{"formula": "Ag", "source": "experimental", "thermal conductivity [W/(m K)]": 450}
{"formula": "Al2O3 (sapphire, 298 K)", "source": "experimental", "thermal conductivity [W/(m K)]": 37}
{"formula": "Re (polycrystal, hexagonal, 298 K)", "source": "experimental", "thermal conductivity [W/(m K)]": 54.2}
{"formula": "Zn (approximate, 298 K)", "source": "experimental", "thermal conductivity [W/(m K)]": 112}
{"formula": "TiO2 (P42/mnm, rutile, along c, 298 K)", "source": "experimental", "thermal conductivity [W/(m K)]": 12.9}
{"formula": "Mg (99.8% Mg, 298 K)", "source": "experimental", "thermal conductivity [W/(m K)]": 154}
{"formula": "HgTe (undoped, 298 K)", "source": "experimental", "thermal conductivity [W/(m K)]": 2}
{"formula": "Si3N4 (ceramic, hot-pressed, 293 K)", "source": "experimental", "thermal conductivity [W/(m K)]": 15}
{"formula": "As (film, black arsenic, 124 nm thick, along zigzag, 350 K)", "source": "experimental", "thermal conductivity [W/(m K)]": 5}
{"formula": "Zr0.84Y0.16O1.92 (477.6 K)", "source": "experimental", "thermal conductivity [W/(m K)]": 1.52}
{"formula": "Lu2O3 (Ia-3, bixbyite, undoped, 298 K)", "source": "experimental", "thermal conductivity [W/(m K)]": 12.2}
{"formula": "Bi2Te3 (rhombohedral, approximate value, in the basal plane)", "source": "experimental", "thermal conductivity [W/(m K)]": 1.5}
{"formula": "Se (amorphous, vitreous, 304 K)", "source": "experimental", "thermal conductivity [W/(m K)]": 0.72}
{"formula": "Ba3MgTa2O9 (perovskite, 773 K)", "source": "experimental", "thermal conductivity [W/(m K)]": 3}
{"formula": "La (301 K)", "source": "experimental", "thermal conductivity [W/(m K)]": 13.8}
{"formula": "Ni (623 K)", "source": "experimental", "thermal conductivity [W/(m K)]": 59.4}
{"formula": "Al2O3 (ceramic, sintered substrate ceramic with minor oxide additives)", "source": "experimental", "thermal conductivity [W/(m K)]": 20}
{"formula": "Te (along c, 298 K)", "source": "experimental", "thermal conductivity [W/(m K)]": 3.96}
{"formula": "Al2O3 (ceramic, density 3.8 g/cm3, approximate, 2073 K)", "source": "experimental", "thermal conductivity [W/(m K)]": 7.4}
{"formula": "Ge (approximate low-temperature maximum, enriched to 96% Ge-74)", "source": "experimental", "thermal conductivity [W/(m K)]": 4000}
{"formula": "SiC (polycrystal, CVD, average of commercial grades)", "source": "experimental", "thermal conductivity [W/(m K)]": 150}
{"formula": "IrAs3 (Im-3, skutterudite, 300 K)", "source": "experimental", "thermal conductivity [W/(m K)]": 9}
{"formula": "Ge (diamond)", "source": "experimental", "thermal conductivity [W/(m K)]": 58.6}
{"formula": "Lu (P63/mmc, hcp)", "source": "experimental", "thermal conductivity [W/(m K)]": 17}
{"formula": "Fe (α, 573 K)", "source": "experimental", "thermal conductivity [W/(m K)]": 56.5}
{"formula": "ZnO (film, 7.8e+19 carriers per cm³, Al-doped, 595 nm film on fused silica, reduced by grain boundaries, 300 K)", "source": "experimental", "thermal conductivity [W/(m K)]": 8.88}
{"formula": "(SnS)1.2(TiS2)2 (polycrystal, misfit-layered, lattice part, textured polycrystal, in the basal plane, 670 K)", "source": "experimental", "thermal conductivity [W/(m K)]": 0.9}
{"formula": "Th (200 K)", "source": "experimental", "thermal conductivity [W/(m K)]": 54.6}
{"formula": "Au (298 K)", "source": "experimental", "thermal conductivity [W/(m K)]": 315.2}
{"formula": "Ga0.5Al0.5As (approximate value, 298 K)", "source": "experimental", "thermal conductivity [W/(m K)]": 10}
{"formula": "Tl2GeTe5 (I4/mcm, tetragonal, 298 K)", "source": "experimental", "thermal conductivity [W/(m K)]": 0.5}
{"formula": "Ti (293 K)", "source": "experimental", "thermal conductivity [W/(m K)]": 17.04}